Experiments find that C (polycrystal, diamond, CVD, high optical quality, 273 K) has a linear thermal expansion coefficient of 0.9 10⁻⁶/K. Experiment gives Al2O3 (R-3c, sapphire, along c) a linear thermal expansion coefficient of 8.8 10⁻⁶/K. Experiments find that Zr (P63/mmc, hcp) has a linear thermal expansion coefficient of 6 10⁻⁶/K. Experiments find that InN (P63mc, wurtzite, approximate, along c, 300 K) has a linear thermal expansion coefficient of 2.7 10⁻⁶/K. Experiment gives Zr (P63/mmc, α, hcp, 273 to 373 K) a linear thermal expansion coefficient of 5.2 10⁻⁶/K. Experiments find that SiO2 (low quartz, along a, 273 to 473 K) has a linear thermal expansion coefficient of 16 10⁻⁶/K. Experiment gives Sb (along c, 298 K) a linear thermal expansion coefficient of 15.56 10⁻⁶/K. Experiment gives SiC (298 to 1273 K) a linear thermal expansion coefficient of 5.12 10⁻⁶/K. Experiment gives BP a linear thermal expansion coefficient of 3.2 10⁻⁶/K. Experiment gives CsBr a linear thermal expansion coefficient of 48 10⁻⁶/K. Experiments find that CsBr (300 K) has a linear thermal expansion coefficient of 46.6 10⁻⁶/K. Experiment gives Cr (600 K) a linear thermal expansion coefficient of 9.6 10⁻⁶/K. Experiment gives Ta (298 to 2773 K) a linear thermal expansion coefficient of 8.7 10⁻⁶/K. Experiments find that CaO (298 to 1773 K) has a linear thermal expansion coefficient of 15.25 10⁻⁶/K. Experiments find that Pt (Fm-3m, fcc, 273 to 373 K) has a linear thermal expansion coefficient of 8.99 10⁻⁶/K. Experiments find that SiO2 (quartz, mean linear, range spans α-β transition, 293 to 873 K) has a linear thermal expansion coefficient of 23.7 10⁻⁶/K.